Task: give the experimental result for Ag3AsS3 (R3c, at 632.8 nm, proustite, r33, unclamped).
Answer: Pockels coefficient 1.57 pm/V